CaSO4 (anhydrite, 298 K) by measurement -> elastic constant C44 32.5 GPa
InSb (F-43m, zincblende) by measurement -> elastic constant C44 30.1 GPa
Pb0.965Tl0.035 (296 K) by measurement -> elastic constant C44 14.5 GPa
CoO (Fm-3m, NaCl structure) by measurement -> elastic constant C44 84 GPa